Values from experiment

composition, source, activation energy of diffusion [eV]
"Ne (solid, for Ne)", lab-measured, 0.0409
"GaAs (doubly charged vacancy term, scales as (n/ni)^2, value at n = ni, for Sn)", lab-measured, 4.1